Measured properties

ZnTe (film, 1.1e+20 carriers per cm³, p-type, N-doped epitaxial film, 77 K) | lab-measured | hole mobility 22.1 cm²/(V s)
Si (low doping, 298 K) | lab-measured | hole mobility 490 cm²/(V s)
RhP3 (Im-3, 6e+19 carriers per cm³, skutterudite, p-type, 298 K) | lab-measured | hole mobility 745 cm²/(V s)
Ge (2e+15 carriers per cm³, converted to p-type by heat treatment, 1.20 ohm cm, Hall) | lab-measured | hole mobility 2550 cm²/(V s)